Experimental results

| composition | transition pressure [GPa], experimental |
|---|---|
| Sm (hP4 (La type), to hR8 (Pr type), structure uncertain, 298 K) | 11 |
| H2O (molecular solid, molecular to atomic crystal) | 60 |
| Ba (to Ba-IV, 300 K) | 12.6 |
| PbS (to metallic state) | 18 |
| ZnTe (cinnabar, to Cmcm, on pressure increase, 298 K) | 11 |
| MoS2 (2Hc, to 2Ha stacking, approximate) | 20 |
| Te (beta-Po type, to bcc) | 27 |
| Y (R-3m, Sm-type, to dhcp, approximate, on compression, 298 K) | 26 |
| Dy (hR24-Pr type, to mC4-Ce type, 298 K) | 82 |
| NH4I (313 K) | 0.0728 |
| AlN (P63mc, polycrystal, wurtzite, to B1 type, shock compression, grain size 5-7 um, approximate) | 20 |
| ZnSe (ZnS type, to NaCl or NiAs type (coordination 4 to 6)) | 13.6 |